Measured properties

## Ta (chemical diffusion, 0-1.13 at% O, for O, 973 to 1673 K)
Measured results
diffusion prefactor D0: 0.015 cm²/s

## AlSb (for Sb, 843 to 893 K)
Measured results
diffusion prefactor D0: 1 cm²/s

## Al (fcc, self-diffusion, for Al)
Measured results
diffusion prefactor D0: 0.047 cm²/s

## Ti (polycrystal, β, second of two Arrhenius terms, for Nb, 1273 to 1873 K)
Measured results
diffusion prefactor D0: 20 cm²/s

## K (polycrystal, for Na, 273 to 335 K)
Measured results
diffusion prefactor D0: 0.058 cm²/s

## Al0.2184Ni0.7303Ti0.0513 (for Ni, 1173 to 1573 K)
Measured results
diffusion prefactor D0: 0.085 cm²/s

## ZrO2 (polycrystal, monoclinic, volume diffusion, nanocrystalline, for O)
Measured results
diffusion prefactor D0: 0.0025 cm²/s

## Al (polycrystal, for Na, 719 to 863 K)
Measured results
diffusion prefactor D0: 0.00067 cm²/s